Experimental results

- CaZrO3 (orthorhombic perovskite): unit cell (experimental) b = 5.76 Å, c = 8.016 Å